{"formula": "Pb(PO3)2 (amorphous)", "source": "measured", "linear thermal expansion coefficient [10⁻⁶/K]": 14.6}
{"formula": "Cu0.903Zn0.097 (polycrystal, 293 to 383 K)", "source": "measured", "linear thermal expansion coefficient [10⁻⁶/K]": 17.5}
{"formula": "Be (grade O-30, 298 K)", "source": "measured", "linear thermal expansion coefficient [10⁻⁶/K]": 11.38}
{"formula": "La0.2Sr0.8Al0.6Ta0.4O3", "source": "measured", "linear thermal expansion coefficient [10⁻⁶/K]": 8.2}
{"formula": "BaB6 (293 to 1073 K)", "source": "measured", "linear thermal expansion coefficient [10⁻⁶/K]": 6.8}
{"formula": "Cr4B (293 to 1373 K)", "source": "measured", "linear thermal expansion coefficient [10⁻⁶/K]": 8.2}
{"formula": "Ni3Al (mean for temperatures up to 1000 C)", "source": "measured", "linear thermal expansion coefficient [10⁻⁶/K]": 15.4}
{"formula": "Ba0.5Sr0.5PrCo1.9Ni0.1O6 (double perovskite, oxygen-deficient (O6-delta), wide-range average, may include chemical expansion, 303 to 1173 K)", "source": "measured", "linear thermal expansion coefficient [10⁻⁶/K]": 21.9}
{"formula": "Pu (α, 87 to 373 K)", "source": "measured", "linear thermal expansion coefficient [10⁻⁶/K]": 46.85}
{"formula": "Ti3AlC2 (along a)", "source": "measured", "linear thermal expansion coefficient [10⁻⁶/K]": 8.3}
{"formula": "TiO2 (ceramic, 500 K)", "source": "measured", "linear thermal expansion coefficient [10⁻⁶/K]": 8.4}
{"formula": "NiSi (linear approximation over temperature, along a)", "source": "measured", "linear thermal expansion coefficient [10⁻⁶/K]": 42}
{"formula": "Ta2O5 (β (orthorhombic), 296 K)", "source": "measured", "linear thermal expansion coefficient [10⁻⁶/K]": 3.6}
{"formula": "La0.743Fe2.74Co1.26Sb12 (Im-3, skutterudite, 300 K)", "source": "measured", "linear thermal expansion coefficient [10⁻⁶/K]": 9}
{"formula": "TiC (face centered cubic, 293 to 2273 K)", "source": "measured", "linear thermal expansion coefficient [10⁻⁶/K]": 9.1}
{"formula": "Pb (Fm-3m, fcc, mean coefficient, 293 to 573 K)", "source": "measured", "linear thermal expansion coefficient [10⁻⁶/K]": 31.3}
{"formula": "Bi (250 K)", "source": "measured", "linear thermal expansion coefficient [10⁻⁶/K]": 13.1}
{"formula": "As2S3 (amorphous)", "source": "measured", "linear thermal expansion coefficient [10⁻⁶/K]": 22.4}
{"formula": "Si3N4 (α, mean coefficient)", "source": "measured", "linear thermal expansion coefficient [10⁻⁶/K]": 3}
{"formula": "CdO (Fm-3m, NaCl type, mean coefficient on heating, labelled alpha-1000)", "source": "measured", "linear thermal expansion coefficient [10⁻⁶/K]": 13.4}
{"formula": "BN (F-43m, zincblende, 1173 K)", "source": "measured", "linear thermal expansion coefficient [10⁻⁶/K]": 5.6}
{"formula": "Cr2O3 (ceramic, mean up to the stated temperature)", "source": "measured", "linear thermal expansion coefficient [10⁻⁶/K]": 8.6}
{"formula": "AlN (ceramic, commercial sintered grade, 298 to 773 K)", "source": "measured", "linear thermal expansion coefficient [10⁻⁶/K]": 4.6}
{"formula": "SiB6", "source": "measured", "linear thermal expansion coefficient [10⁻⁶/K]": 5.4}